Experimental results

composition & method & static permittivity \\
\hline
Li2SO4(H2O) (tensor component 33, along x3 axis, 298 K) & experiment & 6.5 \\
HCN (solid, at -25 C, 248 K) & experiment & 2.4 \\
SiO2 (amorphous, fused silica, same value at 100 Hz, 1 MHz and 10 GHz, 298 K) & experiment & 3.8 \\
BaTiO3 (film, flash evaporated film, 15% loss) & experiment & 420 \\